Laboratory data

formula & method & activation energy of ionic conduction [kJ/mol] \\
\hline
NaI (for Na) & experiment & 118 \\